Experimental results

## FeCo (Pm-3m, CsCl type, ordered alloy)
Experimental results
magnetic order: ferromagnetic

## BiFeO3 (cycloidal spin structure)
Experimental results
magnetic order: antiferromagnetic

## Fe3Ga (cubic)
Experimental results
magnetic order: ferromagnetic

## Dy (film, helical at higher temperature, epitaxial film between LaF3 layers, in 5-10 kOe field)
Experimental results
magnetic order: ferromagnetic

## Ga0.989Mn0.011As (film)
Experimental results
magnetic order: ferromagnetic

## CoCO3 (R-3c, with weak net moment)
Experimental results
magnetic order: antiferromagnetic

## NdB4 (P4/mbm, UB4 type)
Experimental results
magnetic order: antiferromagnetic

## V2O3 (insulating state)
Experimental results
magnetic order: antiferromagnetic

## CaCu3Fe2Re2O12 (quadruple perovskite)
Experimental results
magnetic order: ferrimagnetic

## CePt3Si (P4mm, tetragonal)
Experimental results
magnetic order: antiferromagnetic

## CrI3 (bilayer, antiferromagnetic between layers)
Experimental results
magnetic order: antiferromagnetic

## CuCl2(H2O)2 (slight canting of moments toward c axis)
Experimental results
magnetic order: antiferromagnetic

## La(Fe0.80Al0.20)13 (amorphous)
Experimental results
magnetic order: ferromagnetic

## Pd0.95Ni0.05 (polycrystal, nominal composition)
Experimental results
magnetic order: ferromagnetic

## CeMn2Si2 (Mn sublattice, 80 to 379 K)
Experimental results
magnetic order: antiferromagnetic

## Ga0.93Mn0.07As (film)
Experimental results
magnetic order: ferromagnetic

## Zn0.96Fe0.04O (from room-temperature hysteresis, very weak magnetisation, 298 K)
Experimental results
magnetic order: ferromagnetic

## CoF2 (tetragonal, two-sublattice collinear, moments along tetragonal axis)
Experimental results
magnetic order: antiferromagnetic

## Cr (bulk metal, spin-density wave)
Experimental results
magnetic order: antiferromagnetic

## Fe0.72Pt0.28 (strongly ferromagnetic Invar)
Experimental results
magnetic order: ferromagnetic

## CuMnAs (Pnma, orthorhombic, TiNiSi type)
Experimental results
magnetic order: antiferromagnetic

## TbMn2
Experimental results
magnetic order: antiferromagnetic

## Sr2CuO2Cl2
Experimental results
magnetic order: antiferromagnetic

## CoFe2O4 (298 K)
Experimental results
magnetic order: ferrimagnetic

## SmRu4P12
Experimental results
magnetic order: antiferromagnetic

## Fe2O3 (amorphous, film)
Experimental results
magnetic order: antiferromagnetic

## SmAg2In (Fm-3m, L2_1 (Heusler))
Experimental results
magnetic order: antiferromagnetic

## RbFeF3 (perovskite, below 87 K; antiferromagnetic from 87 to 103 K)
Experimental results
magnetic order: ferrimagnetic

## InMnO3 (hexagonal, Mn spins)
Experimental results
magnetic order: antiferromagnetic

## La0.6Sr0.4FeO3 (perovskite, G-type)
Experimental results
magnetic order: antiferromagnetic

## Cu3Ni2SbO6 (delafossite-related, zigzag order)
Experimental results
magnetic order: antiferromagnetic

## Fe1.4Ti0.6O3 (film, n-type)
Experimental results
magnetic order: ferrimagnetic